(NH4)Zr2(PO4)3 (powder, rhombohedral, kosnarite type) by measurement -> unit cell a = 8.676 Å, c = 24.288 Å
NaNH2BH3 (orthorhombic) by measurement -> unit cell c = 5.653 Å
TiN0.61 (δ', 37.9 at.% N, single phase, long aged, 298 K) by measurement -> unit cell a = 4.198 Å, c = 8.591 Å
Mg3Al2(SiO4)3 (Ia-3d, garnet) by measurement -> unit cell a = 11.44 Å
Cs4P4O8S4 by measurement -> unit cell a = 7.784 Å, b = 7.889 Å, c = 8.61 Å
Ce0.15Mg0.85Al2 (P63/mmc, MgZn2 type) by measurement -> unit cell a = 5.52 Å, c = 8.89 Å
KFeS2 by measurement -> unit cell a = 7.09 Å, b = 11.27 Å, c = 5.39 Å
Cu2GeSe3 (monoclinic) by measurement -> unit cell b = 7.829 Å
Ni3Sn (P63/mmc, powder, LT, Mg3Cd type) by measurement -> unit cell a = 5.293 Å, c = 4.249 Å
Ca2MgSi2O7 (P-421m, melilite, 298 K) by measurement -> unit cell a = 7.843 Å, c = 5.01 Å
B (tetragonal-III) by measurement -> unit cell a = 10.12 Å, c = 14.14 Å
Na4V2O7 (monoclinic) by measurement -> unit cell a = 15.376 Å, b = 5.757 Å, c = 32.564 Å
Y4Co4Ga (B2/m setting, unique axis c) by measurement -> unit cell a = 10.233 Å, b = 8.811 Å, c = 4.115 Å
S (α (orthorhombic), 298 K) by measurement -> unit cell a = 10.414 Å, c = 24.369 Å
Kr (Fm-3m, fcc, 82 K) by measurement -> unit cell a = 5.68 Å
In2Te3 (F-43m, sphalerite, high-temperature, 298 K) by measurement -> unit cell a = 6.15 Å
Ca(Mn0.5Ta0.5)O3 (monoclinic) by measurement -> unit cell a = 3.9 Å, b = 3.87 Å, c = 3.9 Å
N2 (P213, α, 20 K) by measurement -> unit cell a = 5.659 Å
Cu2O by measurement -> unit cell a = 4.25 Å
Zn4Sb3 (β, 298 K) by measurement -> unit cell a = 12.231 Å, c = 12.428 Å
SrMnO3 (4H layered hexagonal) by measurement -> unit cell a = 5.443 Å, c = 9.07 Å
ScCl3 (hexagonal axes of rhombohedral cell) by measurement -> unit cell a = 6.384 Å, c = 17.78 Å
La (Fm-3m, β, A1, phase stable above 340 C) by measurement -> unit cell a = 5.32 Å
Ga4Na (I4/mmm, Al4Ba type) by measurement -> unit cell a = 4.223 Å, c = 11.19 Å
MgPtSb (F-43m, filled zincblende type) by measurement -> unit cell a = 6.263 Å
CdTe by measurement -> unit cell a = 6.484 Å
KBF4 (NaCl type (radical centres), high-temperature form) by measurement -> unit cell a = 7.26 Å
SiO2 (coesite, c-unique setting, gamma = 120 deg) by measurement -> unit cell a = 7.17 Å, b = 7.17 Å, c = 12.38 Å
Cu3PS3Se (powder, orthorhombic) by measurement -> unit cell a = 7.395 Å, b = 6.408 Å, c = 6.143 Å
Fe3.005O4 (Fd-3m, spinel) by measurement -> unit cell a = 8.397 Å
CrAs (oP8) by measurement -> unit cell a = 3.49 Å
BaMn8O16 (hollandite) by measurement -> unit cell a = 10.026 Å, b = 2.878 Å, c = 9.729 Å